{"formula": "Rb (Rb IV, to Rb V (tetragonal, Cs IV type), 298 K)", "source": "measured", "transition pressure [GPa]": 19}
{"formula": "KF (Fm-3m, NaCl type, to CsCl type)", "source": "measured", "transition pressure [GPa]": 4}
{"formula": "CdSe (P63mc, wurtzite, to NaCl structure)", "source": "measured", "transition pressure [GPa]": 2.7}
{"formula": "NaBrO3 (443 K)", "source": "measured", "transition pressure [GPa]": 1.7}
{"formula": "CdS (ZnS type, to NaCl or NiAs type, coordination 4 to 6)", "source": "measured", "transition pressure [GPa]": 2.6}
{"formula": "KCl (powder, low-pressure phase, to high-pressure phase, on compression, hydrostatic)", "source": "measured", "transition pressure [GPa]": 2.5}
{"formula": "AgNO3 (between modifications III and IV, 473 K)", "source": "measured", "transition pressure [GPa]": 3.6}
{"formula": "AlP (ZnS type, to NaCl or NiAs type, coordination 4 to 6)", "source": "measured", "transition pressure [GPa]": 9.5}
{"formula": "Cs (Fm-3m, fcc, to tetragonal Cs IV, approximate)", "source": "measured", "transition pressure [GPa]": 4.3}
{"formula": "Gd (P63/mmc, dhcp, to fcc structure)", "source": "measured", "transition pressure [GPa]": 24}
{"formula": "Zn3Sb2 (decomposition to Zn4Sb3 + Zn)", "source": "measured", "transition pressure [GPa]": 2.1}
{"formula": "K2Mg(CO3)2 (to monoclinic phase, on compression)", "source": "measured", "transition pressure [GPa]": 8.1}
{"formula": "B2O3 (P3121, B2O3-I, to B2O3-II, Ccm2_1, 800 K)", "source": "measured", "transition pressure [GPa]": 3.5}
{"formula": "CaTe (Fm-3m, NaCl type, to CsCl type (coordination 6 to 8))", "source": "measured", "transition pressure [GPa]": 33}
{"formula": "InSb (F-43m, zincblende, direct transition to orthorhombic P4 (InSb IV), approximate)", "source": "measured", "transition pressure [GPa]": 3}
{"formula": "CaTe (Fm-3m, NaCl type, to CsCl type)", "source": "measured", "transition pressure [GPa]": 33}
{"formula": "EuO (298 K)", "source": "measured", "transition pressure [GPa]": 40}
{"formula": "Ti (oC4-Ti, to oP4-Ti, structure tentative, 298 K)", "source": "measured", "transition pressure [GPa]": 145}
{"formula": "Si44I10 (to amorphous)", "source": "measured", "transition pressure [GPa]": 47}
{"formula": "Si (Fd-3m, diamond, to beta-Sn structure)", "source": "measured", "transition pressure [GPa]": 11}
{"formula": "K0.7Na0.3AlSi3O8 (I4/m, hollandite-I, to monoclinic I2/m hollandite-II, second-order, approximate value)", "source": "measured", "transition pressure [GPa]": 16}
{"formula": "PbTe (to metallic state)", "source": "measured", "transition pressure [GPa]": 12}
{"formula": "BaBrF (P4/nmm, PbClF type)", "source": "measured", "transition pressure [GPa]": 27}
{"formula": "BaS (Fm-3m, NaCl type, to CsCl type)", "source": "measured", "transition pressure [GPa]": 6.5}
{"formula": "GaAs (Cmcm, GaAs-II (Cmcm), to zincblende, on pressure decrease)", "source": "measured", "transition pressure [GPa]": 11}
{"formula": "NaZnF3 (perovskite, to post-perovskite (CaIrO3-type), 1273 K)", "source": "measured", "transition pressure [GPa]": 16}
{"formula": "TlNO3 (I, to phase II, 473.9 K)", "source": "measured", "transition pressure [GPa]": 0.69}
{"formula": "Tb (hP2 (Mg type), to hR3 (Sm type), 298 K)", "source": "measured", "transition pressure [GPa]": 3}
{"formula": "Fe3O4 (Fd-3m, magnetite, to high-pressure magnetite polymorph, approximate, 298 K)", "source": "measured", "transition pressure [GPa]": 25}
{"formula": "Dy (hP4 (La type), to cF4 (Cu type), 298 K)", "source": "measured", "transition pressure [GPa]": 39}
{"formula": "RbCl", "source": "measured", "transition pressure [GPa]": 0.49}
{"formula": "LaSe (Fm-3m, NaCl type, to CsCl type (coordination 6 to 8))", "source": "measured", "transition pressure [GPa]": 19}